Values from experiment

[lab-measured] Fe44Ni56: resistivity = 35 μΩ cm
[lab-measured] Al (99.98% purity): resistivity = 2.66 μΩ cm
[lab-measured] ZrB2 (hexagonal): resistivity = 10 μΩ cm
[lab-measured] NiTi (austenite, approximate): resistivity = 100 μΩ cm
[lab-measured] Np (α, value at 4 K subtracted, 300 K): resistivity = 123 μΩ cm
[lab-measured] K (293 K): resistivity = 6.9 μΩ cm
[lab-measured] Ni (commercial purity, 298 K): resistivity = 6.85 μΩ cm
[lab-measured] Cu0.009Ni0.991 (1 wt% Cu, 300 K): resistivity = 8.37 μΩ cm
[lab-measured] CeS (293 K): resistivity = 60 μΩ cm
[lab-measured] Be (residual resistivity subtracted, 150 K): resistivity = 0.436 μΩ cm
[lab-measured] Pt (wire, 0.097 mm diameter, 293 K): resistivity = 10.6 μΩ cm
[lab-measured] Mg (residual resistivity subtracted, 273.15 K): resistivity = 3.94 μΩ cm
[lab-measured] Mg (P63/mmc, polycrystal, hcp, 295 K): resistivity = 4.3 μΩ cm
[lab-measured] Fe (bcc, 293 K): resistivity = 9.7 μΩ cm
[lab-measured] ZrGe2 (polycrystal, hot-pressed): resistivity = 126 μΩ cm
[lab-measured] PrB6 (298 K): resistivity = 20 μΩ cm
[lab-measured] Y (hcp): resistivity = 60 μΩ cm
[lab-measured] Na (electrical conductivity, high-purity, approximate, 300 K): resistivity = 4.69 μΩ cm
[lab-measured] Cd (P63/mmc, hcp, 293 K): resistivity = 7.7 μΩ cm
[lab-measured] Tc (393 K): resistivity = 22.6 μΩ cm
[lab-measured] Bi (373 K): resistivity = 160.8 μΩ cm
[lab-measured] W (Im-3m, polycrystal, bcc, ordinary polycrystalline wire, 273 K): resistivity = 5.05 μΩ cm
[lab-measured] WSi2 (film, co-sputtered, annealed at ≤1000 C): resistivity = 70 μΩ cm
[lab-measured] Co (electrical conductivity, 273 K): resistivity = 6.25 μΩ cm